| compound | elastic constant C11 [GPa], measured |
|---|---|
| LiF (Fm-3m, rock-salt) | 117.7 |
| C60 (fullerite, approximate, rounded value) | 15 |